compound, source, melting point [K]
RbSCN, experimental, 457
Na2CO3(H2O)10 (loses water on melting), experimental, 306.5